Experimental results

Dy by measurement -> Néel temperature 178 K
DyVO4 (approximate; zircon type distorted below 13.8 K) by measurement -> Néel temperature 3 K